SiC (ceramic, sintered substrate) by measurement -> Poisson's ratio 0.15
(ZrO2)0.97(Y2O3)0.03 (ceramic, 298 K) by measurement -> Poisson's ratio 0.31
AlN (ceramic, typical polycrystalline ceramic, density 3.23 g/cm3) by measurement -> Poisson's ratio 0.24
Ti by measurement -> Poisson's ratio 0.357